formula & method & density [g/cm³] \\
\hline
C60 (Immm, polycrystal, 3D-polymerized body-centred orthorhombic, phase B, quenched from 12 GPa, 770 K) & experiment & 2.4 \\
CaCO3 (R-3c, powder, calcite, 299 K) & experiment & 2.711 \\
(NH4)HCO3 (teschemacherite) & experiment & 1.5 \\
Zn (298 K) & experiment & 7.134 \\
CrNbSi (P-62m, Fe2P type) & experiment & 6.6 \\
KF (cubic) & experiment & 2.481 \\
CsSnPS4 (monoclinic, calculated from X-ray cell, 100 K) & experiment & 3.5617 \\
ZnSO4(H2O)7 (293 K) & experiment & 1.974 \\